Copper cadmium tin selenide (Cu2CdSnSe4) exhibits a band gap of 0.94 eV. Ba8Sn4S15 has a band gap of about 2.31 eV.